Reported measurements

## W (drawn wire, 150-250 um diameter)
Measured results
Young's modulus: 392 GPa

## Mo (polycrystal, high-strength wire)
Measured results
Young's modulus: 365 GPa

## Al2O3 (sapphire)
Measured results
Young's modulus: 405 GPa

## TiC (bulk)
Measured results
Young's modulus: 483 GPa

## NiAl (along [001], 298 K)
Measured results
Young's modulus: 88 GPa

## Ti (commercially pure)
Measured results
Young's modulus: 100 GPa

## Fe (Armco iron, commercial purity)
Measured results
Young's modulus: 207 GPa

## H2O (ice, length normal to freezing surface, along c, 247 K)
Measured results
Young's modulus: 9.5 GPa